{"formula": "NaCl (Fm-3m, B1, to B2 (CsCl type))", "source": "lab-measured", "transition pressure [kbar]": 291}
{"formula": "CeP (Fm-3m, NaCl type (B1), isostructural, to B1 with delocalized f electrons)", "source": "lab-measured", "transition pressure [kbar]": 55}
{"formula": "NaHF2 (to an unspecified new phase)", "source": "lab-measured", "transition pressure [kbar]": 40}
{"formula": "Fe (shock-induced, T is initial temperature, 78 K)", "source": "lab-measured", "transition pressure [kbar]": 150}
{"formula": "Si (to metallic phase, increasing pressure, 298 K)", "source": "lab-measured", "transition pressure [kbar]": 133}
{"formula": "SmS (semiconducting, to intermediate valence phase, increasing pressure, 300 K)", "source": "lab-measured", "transition pressure [kbar]": 7.5}
{"formula": "MnVO3 (distorted ilmenite, to distorted perovskite, 1300 K)", "source": "lab-measured", "transition pressure [kbar]": 45}
{"formula": "Bi (R-3m, A7, to simple cubic, 298 K)", "source": "lab-measured", "transition pressure [kbar]": 25}
{"formula": "V2O3 (antiferromagnetic insulator, to paramagnetic metal, approximate, 0 K)", "source": "lab-measured", "transition pressure [kbar]": 20}
{"formula": "P (yellow, to black phosphorus, static, 473 K)", "source": "lab-measured", "transition pressure [kbar]": 12}
{"formula": "ZnSiO3 (clinopyroxene, to ilmenite, at 1000 C, 1273 K)", "source": "lab-measured", "transition pressure [kbar]": 120}
{"formula": "Ce (to mixed-valence state)", "source": "lab-measured", "transition pressure [kbar]": 8}